Measured properties

Ag (high-purity, 100 K) | experimental | thermal conductivity 4.5 W/(cm K)
PuC (Fm-3m, NaCl type, 473 K) | experimental | thermal conductivity 0.11 W/(cm K)
W (1600 K) | experimental | thermal conductivity 1.02 W/(cm K)
Er (polycrystal, provisional value, 273.2 K) | experimental | thermal conductivity 0.147 W/(cm K)
Lu (along b, 298 K) | experimental | thermal conductivity 0.14 W/(cm K)
Ge (high-purity specimen, 1000 K) | experimental | thermal conductivity 0.174 W/(cm K)
C (graphite, pyrolytic graphite, in the basal plane, 700 K) | experimental | thermal conductivity 7.9 W/(cm K)
Bi2Te3 | experimental | thermal conductivity 0.016 W/(cm K)
C (graphite, pyrolytic, parallel to layer planes, in the basal plane, 298.2 K) | experimental | thermal conductivity 19.6 W/(cm K)
Cu (fcc, 293 K) | experimental | thermal conductivity 3.94 W/(cm K)
TiC (sample density 4.77 g/cm3, 491.2 K) | experimental | thermal conductivity 0.36 W/(cm K)
NaCl (342.2 K) | experimental | thermal conductivity 0.0541 W/(cm K)
CaCl2 | experimental | thermal conductivity 0.04 W/(cm K)
Mo5Si3 (polycrystal, 573 K) | experimental | thermal conductivity 0.217 W/(cm K)
C (Fd-3m, diamond, natural, type I) | experimental | thermal conductivity 10 W/(cm K)
C (Fd-3m, diamond, type I, 300 K) | experimental | thermal conductivity 8.95 W/(cm K)
C (polycrystal, graphite, 373 K) | experimental | thermal conductivity 1.79 W/(cm K)
KCl (high purity, zone-refined, 77.1 K) | experimental | thermal conductivity 0.395 W/(cm K)
As (273 K) | experimental | thermal conductivity 0.539 W/(cm K)
Ag0.899Pd0.101 (polycrystal, annealed) | experimental | thermal conductivity 1.42 W/(cm K)
Be (273 K) | experimental | thermal conductivity 2.3 W/(cm K)
Fe (chemically pure, 1073 K) | experimental | thermal conductivity 0.3 W/(cm K)
Bi2Te3 (tellurobismuthite, lattice part, 298 K) | experimental | thermal conductivity 0.015 W/(cm K)
Pt (purity at least 99.9%, 1000 K) | experimental | thermal conductivity 0.748 W/(cm K)
Al (99.996+% pure, 600 K) | experimental | thermal conductivity 2.32 W/(cm K)
Ta (2000 K) | experimental | thermal conductivity 0.64 W/(cm K)
Cu2S (293.2 K) | experimental | thermal conductivity 0.00418 W/(cm K)
Al2O3 (R-3c, sapphire, typical value) | experimental | thermal conductivity 0.4 W/(cm K)
Zr0.838Y0.162O1.919 (ceramic, sintered, 86.7% dense, corrected to zero porosity, 477.6 K) | experimental | thermal conductivity 0.0152 W/(cm K)
Pb (high-purity specimen, 100 K) | experimental | thermal conductivity 0.397 W/(cm K)
B12As2 (film, epilayer on 6H-SiC grown at 1275 C, twin boundaries parallel to surface, along [111], 298 K) | experimental | thermal conductivity 0.148 W/(cm K)
Pt (1000 K) | experimental | thermal conductivity 0.79 W/(cm K)